Reported measurements

OsSi2 (film, β, direct, strained nanocrystalline film annealed at 700 C, optical absorption) was studied experimentally, and its optical gap equals 0.7 eV.